ZnO (E1) was studied experimentally, and its zone-centre LO phonon equals 583 cm⁻¹.
Ga0.5In0.5P (film, InP-like LO mode, spontaneously ordered alloy, approximate) was studied experimentally, and its zone-centre LO phonon equals 360 cm⁻¹.
ZnS (cubic, 300 K) was studied experimentally, and its zone-centre LO phonon equals 352 cm⁻¹.
KCl (Fm-3m, NaCl structure, 298 K) was studied experimentally, and its zone-centre LO phonon equals 203 cm⁻¹.